Values from experiment

Experiments find that W (at 9000 nm) has a reflectance of 95 %.
Experiment gives Ag4MnSb2S6 (P21/c, at 700 nm, samsonite, R2, higher value of anisotropic polished section) a reflectance of 26.1 %.
Experiment gives AuAgTe4 (P2/c, at 400 nm, sylvanite, R2, higher-reflectance polarisation, polished section) a reflectance of 52.6 %.
Experiments find that W (at 2000 nm, polished) has a reflectance of 85 %.
Experiment gives V (at 563.6 nm) a reflectance of 51 %.
Experiments find that Ru (at 413 nm) has a reflectance of 68 %.
Experiments find that Ag2SnFeS4 (at 540 nm, hocartite, apparent extraordinary R'e, section not exactly along c) has a reflectance of 22.6 %.
Experiments find that Au (at 10000 nm, 298 K) has a reflectance of 98.8 %.